Some typical values of the bandgap are 2.25 eV for K6Sb12O18(SbS3)2, 0 eV for LaRhSb, 2.48 eV for Rb3Sb2Br9 and 0.1 eV for platinum diantimonide.